## GaAs (shallow donor, low concentration, for Sn)
Measured results
defect level below the conduction band: 0.006 eV

## Si (donor ionisation energy, for As)
Measured results
defect level below the conduction band: 0.053 eV

## Si (n-type epitaxial, ion-implanted, for O-vacancy complex)
Measured results
defect level below the conduction band: 0.16 eV

## Si (Cu-related level, n-type, Cu diffused at 1000 C for 30 min, for Cu)
Measured results
defect level below the conduction band: 0.4 eV

## Si (A center, electron-irradiated n-type collector, for vacancy-oxygen complex)
Measured results
defect level below the conduction band: 0.19 eV

## Si (metastable below 250 K, configuration unknown, for Fe-B pair)
Measured results
defect level below the conduction band: 0.46 eV

## Si (n-type, P-doped Czochralski, after rapid thermal processing, for vacancy-oxygen complex)
Measured results
defect level below the conduction band: 0.17 eV

## CdF2 (donor, metastable shallow effective-mass state, thermal ionization energy, for In)
Measured results
defect level below the conduction band: 0.1 eV

## Ge (donor, substitutional, dilute limit, for Sb)
Measured results
defect level below the conduction band: 0.0096 eV

## Si (donor, rounded value given jointly for P, As and Sb, for As)
Measured results
defect level below the conduction band: 0.05 eV

## ZnO (near-surface, at nanomound edge on O-face (000-1); assignment by consistency of energy, for Zn vacancy cluster)
Measured results
defect level below the conduction band: 2.1 eV

## Ga2O3 (β, Mg-doped insulating crystal, for Fe)
Measured results
defect level below the conduction band: 0.8 eV

## Si (Er-related deep trap, Er-implanted and annealed, for Er)
Measured results
defect level below the conduction band: 0.26 eV

## GaN (acceptor, undoped n-type, 10 MeV electron-irradiated, trap activation energy, for N interstitial)
Measured results
defect level below the conduction band: 1 eV

## Si (donor, shallow, for P)
Measured results
defect level below the conduction band: 0.045 eV

## Ge (deep level, for Fe)
Measured results
defect level below the conduction band: 0.27 eV